Laboratory data

Ni (Fm-3m, fcc, alpha phase at the transition to beta-NiD) was studied experimentally, and its unit cell equals a = 3.522 Å.

NbO2 (tetragonal, rutile-related, rutile sub-cell) was studied experimentally, and its unit cell equals a = 4.846 Å, c = 2.993 Å.

NbP (α, tetragonal) was studied experimentally, and its unit cell equals a = 3.32 Å.

Ni2P (P-62m, Fe2P type, annealed at 850 C) was studied experimentally, and its unit cell equals c = 3.385 Å.

SiC (6H, 298 K) was studied experimentally, and its unit cell equals a = 3.082 Å, c = 15.118 Å.

Ti3Al (P63/mmc, α2 (DO19)) was studied experimentally, and its unit cell equals a = 5.775 Å, c = 4.638 Å.

As measured, AlP (F-43m, powder, sphalerite, pulverized epitaxial film grown on GaP) is found to have a unit cell of a = 5.463 Å.

La0.77B6 (Pm-3m, CaB6 type) was studied experimentally, and its unit cell equals a = 4.156 Å.

Ca3V2Si3O12 (goldmanite, synthetic end member) was studied experimentally, and its unit cell equals a = 12.07 Å.

As measured, PbGeS3 (monoclinic) is found to have a unit cell of a = 7.27 Å.

As measured, O2PtF6 (Ia-3, powder, cubic) is found to have a unit cell of a = 10.032 Å.

As measured, GeSe2 (GeSe2(h), GeS2(h) type) is found to have a unit cell of b = 16.821 Å.